Experimental results

Experiments find that SNSb2F11 (P21/c, terminal bonds, for Sb-F) has a bond length of 1.85 Å.
Experiment gives TiO2 (P42/mnm, rutile, longer of two Ti-O distances, for Ti-O) a bond length of 1.983 Å.
Experiment gives Pd0.9Rh0.1 (average metal-metal distance) a bond length of 2.75 Å.
Experiments find that Eu (for Eu-Eu, 298 K) has a bond length of 3.96 Å.
Experiments find that Na2Pd(CN)4(H2O)3 (ion 1, C1 site, uncorrected for thermal motion, for Pd-C) has a bond length of 1.978 Å.
Experiments find that Ni81B19 (amorphous, mean first-neighbour distance, for B-Ni) has a bond length of 2.11 Å.
Experiments find that I (orthorhombic, for I-I, 298 K) has a bond length of 2.69 Å.
Experiments find that Ce4.8Ga3.2 (P4/ncc, Ba5Si3 type, for Ce-Ga) has a bond length of 3.18 Å.
Experiments find that NH4CuSO3 (R-3m, hexagonal, for Cu-O) has a bond length of 2.12 Å.
Experiment gives HCl (Cmc21, α, deuterated, DCl, for D-Cl, 92.4 K) a bond length of 1.25 Å.
Experiments find that NH4BrICl (for I-Br) has a bond length of 2.5 Å.
Experiment gives CuO (for Cu-O) a bond length of 1.95 Å.
Experiment gives Th(NO3)4(H2O)5 (water 2, H1, for O-H) a bond length of 0.97 Å.
Experiment gives Ba1.14Mo8O16 (triclinic, Mo(2)-Mo(2'), distorted clusters, for Mo-Mo) a bond length of 2.56 Å.
Experiments find that KMnCl3(H2O)2 (shorter of two listed Mn-Cl bonds, for Mn-Cl) has a bond length of 2.57 Å.
Experiment gives W (Pm-3n, β-W (A15), W(II)-W(II), from average lattice constant, for W-W, 298 K) a bond length of 2.524 Å.
Experiments find that Ce(CrO4)2(H2O)2 (O bound to Ce, one of three distances, for Cr-O) has a bond length of 1.665 Å.
Experiments find that B (α-rhombohedral, mean within B12 icosahedra, for B-B) has a bond length of 1.77 Å.
Experiments find that Cd (hcp, neighbours within basal plane, for Cd-Cd, in the basal plane) has a bond length of 2.97 Å.
Experiments find that FeSiO3 (Pbca, orthoferrosilite, mean over M1 octahedron, for Fe-O) has a bond length of 2.135 Å.
Experiment gives Na (Im-3m, bcc, for Na-Na, 5 K) a bond length of 3.659 Å.
Experiment gives BeTe (4-coordinated, for Be-Te) a bond length of 2.43 Å.
Experiments find that FeNb2O6 (Pbcn, columbite, shortest of three Fe-O distances, for Fe-O) has a bond length of 2.094 Å.
Experiments find that NbO2 (P42/mnm, rutile, for Nb-O) has a bond length of 2.02 Å.